[measured] BeO (P63mc, bromellite, 298.15 K): heat capacity = 25.565 J/(mol K)
[measured] Sb (mean over temperature range, 290 to 365 K): heat capacity = 25.9 J/(mol K)
[measured] XeF6 (I): heat capacity = 171.59 J/(mol K)
[measured] W (mean over 0 to 100 °C, 273 to 373 K): heat capacity = 23.9 J/(mol K)
[measured] Cs2SO4 (298 K): heat capacity = 134.9 J/(mol K)
[measured] Th2S3 (Pnma, 298.15 K): heat capacity = 122.2 J/(mol K)
[measured] Cu (Fm-3m, fcc, 99.95% Cu, 0.04% O, 293 K): heat capacity = 24.5 J/(mol K)
[measured] Si (300 K): heat capacity = 20.7 J/(mol K)
[measured] Ge (Fd-3m, diamond, 298 K): heat capacity = 22.4 J/(mol K)
[measured] Zn (source labels it c_v, 300 K): heat capacity = 25.5 J/(mol K)
[measured] C (amorphous, 293 K): heat capacity = 10.1 J/(mol K)
[measured] LaF3: heat capacity = 90.4 J/(mol K)
[measured] W (mean over the temperature range, 273 to 373 K): heat capacity = 25.8 J/(mol K)
[measured] Si (crystalline, 297 K): heat capacity = 20.12 J/(mol K)
[measured] MgO (periclase, 300 K): heat capacity = 37.8 J/(mol K)
[measured] Rh: heat capacity = 25.2 J/(mol K)
[measured] PbO (red, tetragonal, 298 K): heat capacity = 45.81 J/(mol K)
[measured] Al2O3 (listed as alumina): heat capacity = 78 J/(mol K)
[measured] Na2B4O7(H2O)10 (borax): heat capacity = 606 J/(mol K)
[measured] CaF2 (fluorite, 298 K): heat capacity = 67.03 J/(mol K)
[measured] Fe2N (orthorhombic, 298 K): heat capacity = 70.6 J/(mol K)
[measured] SiO2 (P42/mnm, stishovite, 300 K): heat capacity = 42.48 J/(mol K)
[measured] Na3AlF6 (298 K): heat capacity = 215.89 J/(mol K)
[measured] Fe (Armco iron): heat capacity = 25.2 J/(mol K)
[measured] CuFeS2 (chalcopyrite, mean over 0-100 C, 273 to 373 K): heat capacity = 100.6 J/(mol K)
[measured] Ir (mean over the temperature range, 273 to 373 K): heat capacity = 25.7 J/(mol K)
[measured] PbI2: heat capacity = 82.5 J/(mol K)
[measured] MnO2 (β, 298 K): heat capacity = 54 J/(mol K)
[measured] VO (Fm-3m, B1, 298 K): heat capacity = 45.44 J/(mol K)
[measured] Rb (298.15 K): heat capacity = 31.062 J/(mol K)
[measured] Zn (average value for solid): heat capacity = 25.5 J/(mol K)
[measured] SnF2 (298.15 K): heat capacity = 72.4 J/(mol K)